composition	density (experimental) [g/cm³]
MoC (hexagonal, theoretical density, approximate)	8.8
ZnSe (300 K)	5.27
RbAl(SeO4)2(H2O)12	2.113
Ni2SiO4 (olivine, 298 K)	4.933